Laboratory data

Lu2Co17 (spontaneous moment per formula unit) by measurement -> saturation moment per atom 1.42 μB
Pr2Co15Fe2 (77 K) by measurement -> saturation moment per atom 1.7 μB
UPdIn (P-62m, ZrNiAl type, square-up +-++- structure below 8.5 K) by measurement -> saturation moment per atom 0.1 μB
Fe (from saturation magnetisation at 0 K, 0 K) by measurement -> saturation moment per atom 2.22 μB
SmZn (spontaneous magnetization) by measurement -> saturation moment per atom 0.0275 μB
Ni2Mn1.4In0.44Si0.16 (at 5 T, martensitic state, 5 K) by measurement -> saturation moment per atom 0.49 μB
Co (saturation moment at absolute zero, 0 K) by measurement -> saturation moment per atom 1.71 μB
YFe11Ti by measurement -> saturation moment per atom 1.46 μB
Pr0.625Ca0.375MnO3 (field-induced ferromagnetic state at 7 T, low temperature; zero-field state is charge-ordered antiferromagnetic/ferromagnetic phase-separated) by measurement -> saturation moment per atom 0.69 μB
YCo4B (P6/mmm, CeCo4B type, 4.2 K) by measurement -> saturation moment per atom 0.442 μB
Fe (total moment, spin plus orbital) by measurement -> saturation moment per atom 2.21 μB
Fe64Ni36 (fcc, 5 K) by measurement -> saturation moment per atom 1.66 μB
La0.67Sr0.33MnO3 (bulk) by measurement -> saturation moment per atom 0.74 μB
Ni (Fm-3m, fcc, from saturation magnetisation at 0 K, 0 K) by measurement -> saturation moment per atom 0.6 μB
Ni0.892Zn0.108 by measurement -> saturation moment per atom 0.37 μB
Sr2FeMoO6 (I4/m, polycrystal, tetragonal double perovskite, 5 K) by measurement -> saturation moment per atom 0.326 μB
NiFe2O4 (spinel, saturation moment per formula unit) by measurement -> saturation moment per atom 0.329 μB
CrBr3 (ground state) by measurement -> saturation moment per atom 0.75 μB
Fe2.5Cr0.5Al0.5Si0.5 (powder, total moment from refined site moments, 10 K) by measurement -> saturation moment per atom 0.725 μB
NiFe1.75Al0.25O4 (annealed, extrapolated to 0 K) by measurement -> saturation moment per atom 0.186 μB
CoCr2O4 (spinel, at 7.4 kG, 4.2 K) by measurement -> saturation moment per atom 0.029 μB
Fe0.65Ni0.35 (fcc, 0 K) by measurement -> saturation moment per atom 1.7 μB
Fe3O4 (spinel (magnetite), high-quality films and crystals, 120 K) by measurement -> saturation moment per atom 0.571 μB
Y3Fe5O12 (Ia-3d, garnet, 0 K) by measurement -> saturation moment per atom 0.25 μB